Reported measurements

Ca2Cu(B(OH)4)2(OH)4 (P-1, at 589 nm, henmilite, middle principal value) by measurement -> refractive index 1.608
As30Ge10S60 (amorphous, film, at 632.8 nm, before light exposure) by measurement -> refractive index 2.438
(Na0.82K0.18)2Ca(CO3)2 (Cmc21, at 589 nm, nyerereite, least principal value) by measurement -> refractive index 1.5112
W (at 58.4 nm) by measurement -> refractive index 0.66
Ca2ZnBe(PO4)2(PO3OH)(H2O)4 (P-1, at 589 nm, ehrleite, greatest principal value) by measurement -> refractive index 1.58
TiO2 (P42/mnm, powder, rutile, pigment, direction-averaged) by measurement -> refractive index 2.7
(ZrO2)0.7199(Gd2O3)0.2801 by measurement -> refractive index 2.18
KB5O8(H2O)4 (at 500 nm, orthorhombic, greatest principal value, 293 K) by measurement -> refractive index 1.4917
Cs3Ag2Ba(SCN)7 (at 589 nm, along c) by measurement -> refractive index 1.6788
MgCl2 (at 589 nm, middle principal value) by measurement -> refractive index 1.675
Na2Co(SCN)4(H2O)8 (P42/n, at 589 nm, julienite, along c) by measurement -> refractive index 1.645
UO3(H2O)2 (Pbca, at 589 nm, schoepite, middle principal value) by measurement -> refractive index 1.714